| formula | Pockels coefficient [pm/V], measured |
|---|---|
| NH4H2PO4 (at 633 nm, r41, unclamped) | 26 |